formula, source, Poisson's ratio
Li (bcc), experimental, 0.36
BN (cubic), experimental, 0.15
PbS (treated as isotropic solid), experimental, 0.267
"BeO (polycrystal, 298 K)", experimental, 0.22
Au, experimental, 0.415
"SrO (polycrystal, cubic, polycrystal average from single-crystal data, 293 K)", experimental, 0.21
Dy (hcp), experimental, 0.243
Nb (298 K), experimental, 0.39
"PbTe (polycrystal, cubic, isotropic average from single-crystal data, 293 K)", experimental, 0.27
Al68.7Pd21.7Mn9.6 (icosahedral quasicrystal), experimental, 0.283
Ta (bcc), experimental, 0.35
Ca55Mg25Cu20 (amorphous), experimental, 0.294
"Al2O3 (R-3c, α, 296 K)", experimental, 0.29
"Ca3Al2(SiO4)3 (grossular garnet, isotropic average from elastic moduli, 1200 K)", experimental, 0.245
"Cu (polycrystal, cast, >99.95% Cu, 296 K)", experimental, 0.33
"UBe13 (polycrystal, 4 to 300 K)", experimental, 0.05
"ZnS (polycrystal, cubic, polycrystal average from single-crystal data, 293 K)", experimental, 0.31
"BeO (P63mc, bromellite)", experimental, 0.23
"Al2O3 (R-3c, α-Al2O3, Hill average of single-crystal constants, 298 K)", experimental, 0.233
"MgAl2O4 (Fd-3m, polycrystal, spinel)", experimental, 0.26
"W (film, approximate)", experimental, 0.28
Al2O3 (ceramic), experimental, 0.24
"SiC (F-43m, ceramic, β)", experimental, 0.21
Mo (300 K), experimental, 0.301
"Si3N4 (ceramic, hot-pressed, average of commercial grades)", experimental, 0.28
"Hf (P63/mmc, hcp)", experimental, 0.289
"BeF2 (amorphous, 298 K)", experimental, 0.147
"H2O (ice, isotropic average from single-crystal elastic constants, 257 K)", experimental, 0.32
"CaSO4 (anhydrite, isotropic polycrystalline average)", experimental, 0.28
"K (Im-3m, bcc, annealed, 298 K)", experimental, 0.35
"Al2O3 (ceramic, 273 to 1073 K)", experimental, 0.28
Ca50Mg20Cu30 (amorphous), experimental, 0.311